Measured properties

composition & method & Curie temperature [K] \\
\hline
ErRh4B4 (on cooling, superconductivity lost) & experiment & 0.9 \\
Y2Fe17 (P63/mmc, Th2Ni17 type) & experiment & 327 \\
Co3B & experiment & 747 \\
Fe2O3 (ferrimagnetic form) & experiment & 948 \\
Zn0.95Co0.05O (film, PLD film on sapphire) & experiment & 300 \\
GdPdIn (Fe2P type) & experiment & 102 \\
La0.9Ca0.1MnO3 (approximate) & experiment & 152 \\
Au4Mn & experiment & 371 \\
Er3AlFe4O12 & experiment & 420 \\
La0.835Sr0.165MnO3 & experiment & 260 \\
GdCo1.8Al0.2 (Fd-3m, C15) & experiment & 291 \\
Eu0.8Gd0.2S & experiment & 34 \\